K2MnF6 (P63mc, hexagonal) | experimental | density 2.93 g/cm³